Experimental results

| composition | Schottky barrier for electrons [eV], lab-measured |
|---|---|
| GaAs (n-type, approximate value, with Au) | 0.9 |
| GaAs (film, 1e+16 carriers per cm³, MOCVD-grown GaAs, metal deposited in UHV, with Sb) | 0.97 |
| CdS (n-type, in air, with Rh) | 1 |
| In0.46Ga0.54P (film, zero bias, extrapolated to 0 K, interface layer present, with In, 0 K) | 0.86 |
| SiC (P63mc, 4H, n-type, contact annealed 500 C in N2, with W) | 1.1 |
| Ge (n-type, interface modified by implanted and segregated Se, with NiGe) | 0.13 |
| GaN (film, undoped n-type, grown on sapphire by HVPE, with Au) | 0.84 |
| Si (n-type, polycrystalline contact, (111) and (100) faces, with VSi2) | 0.64 |
| Si (n-type, highest reported value, with Rh, 300 K) | 0.72 |
| ZnO ((000-1) face, O-polar, ideality factor 1.2, with Pd) | 0.68 |
| GaAs (as-deposited, with Au) | 0.92 |
| GaAs (thick diode, with Au) | 0.9 |
| GaN (film, 28 nm Au film, ideality factor 1.18-3.02, with Au) | 0.79 |
| Ga2O3 ((010) face, β, with Pt, 300 K) | 1.5 |
| GaAs (n-type, metal electrochemically deposited, approximate value, with Au) | 1.2 |
| GaP (n-type, highest reported value, with Ni, 300 K) | 1.3 |